{"formula": "Zr (highest-purity specimen, 600 K)", "source": "experimental", "thermal conductivity [W/(m K)]": 21}
{"formula": "C (Fd-3m, diamond, type IIa, 400 K)", "source": "experimental", "thermal conductivity [W/(m K)]": 1540}
{"formula": "Zr0.25Nb0.25Ti0.25V0.25C (Fm-3m, ceramic, rock-salt, hot-pressed, some porosity and nanoplates, 298 K)", "source": "experimental", "thermal conductivity [W/(m K)]": 15}
{"formula": "Ag3.8Mo9Se11 (lattice part, 800 K)", "source": "experimental", "thermal conductivity [W/(m K)]": 0.4}
{"formula": "C (Fd-3m, diamond, best type IIa natural diamond, 300 K)", "source": "experimental", "thermal conductivity [W/(m K)]": 2500}
{"formula": "Ag (100 K)", "source": "experimental", "thermal conductivity [W/(m K)]": 430}
{"formula": "HfB2 (1073 K)", "source": "experimental", "thermal conductivity [W/(m K)]": 70}
{"formula": "Cu0.9Ni0.1 (polycrystal, 293 K)", "source": "experimental", "thermal conductivity [W/(m K)]": 58}
{"formula": "HfB2 (ceramic, hot-pressed at 2000 C, no additive, 298 K)", "source": "experimental", "thermal conductivity [W/(m K)]": 107}
{"formula": "CsBr (318 K)", "source": "experimental", "thermal conductivity [W/(m K)]": 0.92}
{"formula": "Cu (polycrystal, electrolytic copper, 99.9% Cu, oxygen-bearing)", "source": "experimental", "thermal conductivity [W/(m K)]": 395}
{"formula": "Bi0.368Sb0.632 (273 K)", "source": "experimental", "thermal conductivity [W/(m K)]": 8.3}
{"formula": "WC (373 K)", "source": "experimental", "thermal conductivity [W/(m K)]": 120}
{"formula": "(ZrO2)0.97(Y2O3)0.03 (ceramic, dense, approximate value, 773 K)", "source": "experimental", "thermal conductivity [W/(m K)]": 2.7}
{"formula": "Al2O3 (ceramic, 99.5% purity, 533 K)", "source": "experimental", "thermal conductivity [W/(m K)]": 21}
{"formula": "U (973 K)", "source": "experimental", "thermal conductivity [W/(m K)]": 44}
{"formula": "Sn (tetragonal, 293 K)", "source": "experimental", "thermal conductivity [W/(m K)]": 63}
{"formula": "C (Fd-3m, diamond, type II, approximate, 298 K)", "source": "experimental", "thermal conductivity [W/(m K)]": 2400}
{"formula": "Ta (approximate, at unspecified elevated temperature)", "source": "experimental", "thermal conductivity [W/(m K)]": 55}
{"formula": "ZrO2 (2033 K)", "source": "experimental", "thermal conductivity [W/(m K)]": 1.7}
{"formula": "Na (293 K)", "source": "experimental", "thermal conductivity [W/(m K)]": 134}
{"formula": "Mo (bcc, 293 K)", "source": "experimental", "thermal conductivity [W/(m K)]": 140}
{"formula": "W (280 K)", "source": "experimental", "thermal conductivity [W/(m K)]": 183}
{"formula": "CaF2 (polycrystal, fluorite, 298 K)", "source": "experimental", "thermal conductivity [W/(m K)]": 9.5}
{"formula": "C (monolayer, graphene, monolayer supported on SiO2, approximate, in the basal plane, 298 K)", "source": "experimental", "thermal conductivity [W/(m K)]": 600}
{"formula": "B4C (ceramic, 2-5% porosity, 1273 K)", "source": "experimental", "thermal conductivity [W/(m K)]": 21}
{"formula": "MgAl2O4 (Fd-3m, ceramic, spinel, approximate value)", "source": "experimental", "thermal conductivity [W/(m K)]": 12}
{"formula": "Cu (RRR=300, 300 K)", "source": "experimental", "thermal conductivity [W/(m K)]": 398}
{"formula": "MgO (polycrystal, 250 K)", "source": "experimental", "thermal conductivity [W/(m K)]": 58}
{"formula": "Tc (polycrystal, 600 K)", "source": "experimental", "thermal conductivity [W/(m K)]": 49}
{"formula": "SiC (1273 K)", "source": "experimental", "thermal conductivity [W/(m K)]": 36}
{"formula": "ThO2 (ceramic, 773 K)", "source": "experimental", "thermal conductivity [W/(m K)]": 5.1}